Ru₂Sc has no band gap: it is a metal. For CeRu₄As₁₂, the band gap is 0.1 eV.